composition & method & static permittivity \\
\hline
PbNb2O6 (ceramic, orthorhombic, 81.0% dense, 298 K) & experiment & 227 \\
Lu2O3 (polycrystal, 298 K) & experiment & 12.5 \\